Reported measurements

By experiment, one obtains for NdS (298 K) a resistivity of 34 μΩ cm.

By experiment, one obtains for Pt (temperature-dependent part, residual resistivity subtracted, 90 K) a resistivity of 2.32 μΩ cm.

Measurements on NbSi2 (film, depends strongly on preparation) yield a resistivity of 50 μΩ cm.

Measurements on U (ideal, residual resistivity subtracted, 250 K) yield a resistivity of 22.3 μΩ cm.

By experiment, one obtains for Nb2Al (293 K) a resistivity of 135 μΩ cm.

Measurements on Ti (film, sputtered thin film, approximate) yield a resistivity of 50 μΩ cm.

Measurements on Pd0.472Cu0.528 yield a resistivity of 37 μΩ cm.

Measurements on Mn (β, 293 K) yield a resistivity of 95 μΩ cm.

By experiment, one obtains for Ni0.777Fe0.223 (78.5 wt% Ni, annealed 1000 C, quenched from 600 C) a resistivity of 16 μΩ cm.

Measurements on Zn (given as electrical conductivity) yield a resistivity of 5.88 μΩ cm.

Measurements on Pu (δ, 598 K) yield a resistivity of 100 μΩ cm.

By experiment, one obtains for Zr (hexagonal, large crystals, mean value, 273 K) a resistivity of 40.5 μΩ cm.

By experiment, one obtains for Sn (printed as conductivity) a resistivity of 11.4 μΩ cm.

By experiment, one obtains for Ag0.841Mn0.159 (annealed, 293 K) a resistivity of 28 μΩ cm.

By experiment, one obtains for Dy (at standard temperature, along c) a resistivity of 77.4 μΩ cm.

By experiment, one obtains for NpN (Fm-3m, NaCl type, 298 K) a resistivity of 400 μΩ cm.